composition & method & saturation magnetisation [T] \\
\hline
ErFeO3 (weak ferromagnetism of canted antiferromagnet) & experiment & 0.008093 \\
Mg0.522Mn0.632Fe1.845O4 (ceramic, 8% porosity, 77 K) & experiment & 0.392 \\
BaFe12O19 (anisotropic permanent magnet sample) & experiment & 0.46 \\
Fe68.6Ga31.4 (water-quenched, 298 K) & experiment & 1.05 \\